Values from experiment

Experiment gives HF(H2O) (211 K) a unit cell of a = 6.216 Å, b = 4.184 Å, c = 6.233 Å.
Experiments find that V5O9 (triclinic Magnéli phase, A-1 cell setting, 298 K) has a unit cell of a = 5.472 Å, b = 7.003 Å, c = 8.727 Å.
Experiment gives RbCdCl3 (powder, GdFeO3 type, metastable low-temperature modification) a unit cell of c = 7.317 Å.
Experiment gives Ni3In (P63/mmc, γ, D0_19) a unit cell of a = 5.332 Å, c = 4.234 Å.
Experiment gives NiO (Fm-3m, NaCl-type, pseudocubic, slight rhombohedral distortion below Neel temperature, 515 K) a unit cell of a = 4.189 Å.
Experiments find that TiB2 (ceramic, 298 K) has a unit cell of a = 3.032 Å, c = 3.231 Å.
Experiments find that LaCl3(H2O)7 (triclinic Delauny cell, Z=2, 298 K) has a unit cell of a = 8.18 Å, b = 10.44 Å, c = 8.03 Å.
Experiments find that Er2Ni3B6 (298 K) has a unit cell of a = 7.701 Å, b = 8.632 Å, c = 3.462 Å.
Experiment gives CaSiO3 (wollastonite-5A) a unit cell of a = 38.6 Å, b = 7.3 Å, c = 7.06 Å.
Experiments find that Pr2Fe2S5 (orthorhombic) has a unit cell of a = 3.907 Å, b = 16.18 Å, c = 11.11 Å.
Experiment gives Sc4C3 (I-43d, anti-Th3P4 type) a unit cell of a = 7.207 Å.
Experiments find that TlNO3 (Pm-3m, CsCl type, high-temperature form, above 150 C) has a unit cell of a = 4.31 Å.